Reported measurements

In the laboratory, TaC (Fm-3m, rock-salt (B1), crystals isolated from metal bath process) shows a density of 14.48 g/cm³.
In the laboratory, RhSn2 (CoGe2 type, low-temperature form) shows a density of 9.39 g/cm³.